As measured, Fe (welded) is found to have a Young's modulus of 210 GPa. Be was studied experimentally, and its Young's modulus equals 318 GPa. As measured, GaSb (matches 1/s11, i.e. along [100]) is found to have a Young's modulus of 63.32 GPa. Ti (polycrystal, alpha, commercially pure) was studied experimentally, and its Young's modulus equals 103 GPa.